Na₃Sb is characterized by an energy gap of approximately 1.1 eV. Ti₃Sb has no energy gap: it is a metal.